Laboratory data

formula	resistivity (measured) [μΩ cm]
Pd0.827Cr0.173 (electrical conductivity, 373 K)	89.93
Eu (solid at melting point, 1099 K)	188
Al3Mg2 (β, 300 K)	35.5
Pt (cubic, 293 K)	10.5
Fe0.717Al0.283	150
Fe80P16B1C3 (amorphous)	150
Ag (printed as conductivity, 273 K)	1.51
MoSi2 (film, approximate, codeposited, annealed 1000 C)	100
Ni (film, 7.2 um film deposited at 300 C on glass, slight surface oxide, 298 K)	7.9
Bi (R-3m, along c, 293 K)	138
Rb (293 K)	12.5
Cu0.854Zn0.146 (composition converted from weight percent)	4.7
Sn (white, residual resistivity subtracted, 295 K)	11
Y (P63/mmc, hcp, 293 K)	57
Fe0.532Ni0.468 (composition converted from wt% Ni)	45
Fe0.011Ni0.989 (293 K)	7.94
Pb (ideal resistivity, 295 K)	20.95
Rh (100 K)	0.901
Cu (film, fcc, actual value of production-line electrode film)	2.3
NbB (298 K)	64.5
Co (α (hcp), 293 K)	5.25
Mn (ideal, residual resistivity subtracted, 250 K)	133
Na (293 K)	4.59
Au0.982Pd0.018 (350 K)	3.32